In the laboratory, SiC (P63mc, 4H, along a) shows a linear thermal expansion coefficient of 3.78 10⁻⁶/K.

According to lab measurements, ThSiO4 (β, monoclinic, along a, 873 K) has a linear thermal expansion coefficient of 7.8 10⁻⁶/K.